formula & method & unit cell \\
\hline
Ca0.84Sr1.16SiO4 (α'L) & experiment & a = 20.863 Å, b = 9.5 Å, c = 5.601 Å \\
Ag2Te (silver telluride II, cubic, Z=4) & experiment & a = 6.585 Å \\